## Co2CrIn (Fm-3m, L2_1)
Measured results
magnetic order: ferrimagnetic

## MnS (P63mc, γ (B4))
Measured results
magnetic order: antiferromagnetic